KCl0.205Br0.795 (298 K) was studied experimentally, and its elastic constant C11 equals 35.44 GPa.

La3Ga5SiO14 (langasite) was studied experimentally, and its elastic constant C11 equals 188.75 GPa.

As measured, Ge (Fd-3m, diamond structure) is found to have an elastic constant C11 of 128.9 GPa.

As measured, KNbO3 (orthorhombic perovskite, polar axis c, 295 K) is found to have an elastic constant C11 of 226 GPa.

RbCl (Fm-3m, rock salt) was studied experimentally, and its elastic constant C11 equals 36.45 GPa.

HgS (α (cinnabar)) was studied experimentally, and its elastic constant C11 equals 35 GPa.

As measured, Na0.71Ca0.29Al1.29Si2.71O8 (plagioclase, natural An29, finely twinned, treated as monoclinic, X=a Y=b Z=c*) is found to have an elastic constant C11 of 84.5 GPa.

As measured, KCl is found to have an elastic constant C11 of 40 GPa.

As measured, (ZrO2)0.879(Y2O3)0.121 (cubic) is found to have an elastic constant C11 of 405.1 GPa.

RbCl (Fm-3m, NaCl structure, adiabatic, 4.2 K) was studied experimentally, and its elastic constant C11 equals 42.97 GPa.

Zn (hexagonal, 295 K) was studied experimentally, and its elastic constant C11 equals 163.68 GPa.

Fe (α) was studied experimentally, and its elastic constant C11 equals 230.1 GPa.

As measured, RbBr (cubic, 300 K) is found to have an elastic constant C11 of 31.52 GPa.

As measured, Fe (α, 293 K) is found to have an elastic constant C11 of 242 GPa.

As measured, In (bct, 300 K) is found to have an elastic constant C11 of 45.35 GPa.

As measured, TlCl is found to have an elastic constant C11 of 40.3 GPa.